Laboratory data

Task: give the experimental result for SiO2 (quartz, mean over the polyhedron, for Si-O).
Answer: bond length 1.61 Å

Q: What bond length has been measured for KH2PO4 (for P-O, 298 K)?
A: 1.538 Å.

Task: give the experimental result for Be2C (Fm-3m, anti-fluorite, for Be-C).
Answer: bond length 1.88 Å

Q: What bond length has been measured for CoSbS (Pbca, pararammelsbergite type, shortest of three, for Co-S, 298 K)?
A: 2.291 Å.

Task: give the experimental result for Ne (fcc, for Ne-Ne).
Answer: bond length 3.156 Å

Task: give the experimental result for Na3ScSi2O7 (Pnma, mean to terminal oxygens, for Si-O).
Answer: bond length 1.62 Å

Task: give the experimental result for LiZnN (F-43m, fluorite-derived, mean over 4 neighbours, for Zn-N).
Answer: bond length 2.11 Å

Task: give the experimental result for PdP2 (C2/c, PdP2 type, one of two bonds, for P-P, 298 K).
Answer: bond length 2.201 Å

Task: give the experimental result for Na2Cu(CN)3(H2O)3 (for C-N).
Answer: bond length 1.13 Å

Task: give the experimental result for Zn3(BO3)2 (C2/c, monoclinic, Zn(3)-O(6), for Zn-O).
Answer: bond length 1.974 Å

Task: give the experimental result for Al8V5 (I-43m, gamma-brass, Cu5Zn8 type, for V-Al).
Answer: bond length 2.65 Å

Q: What bond length has been measured for Si3N4 (amorphous, film, deposited at 1000 C, for Si-N)?
A: 1.75 Å.

Task: give the experimental result for Cs2MnCl4(H2O)2 (P-1, for Mn-Cl).
Answer: bond length 2.54 Å

Q: What bond length has been measured for TlBiTe2 (rhombohedral, for Bi-Te)?
A: 3.19 Å.

Task: give the experimental result for BaPt4Ge12 (Im-3, filled skutterudite, shorter edge of Ge4 ring, for Ge-Ge).
Answer: bond length 2.4906 Å

Task: give the experimental result for RbFeSe2 (C2/c, intra-chain Fe-Fe distance, uniform, for Fe-Fe).
Answer: bond length 2.83 Å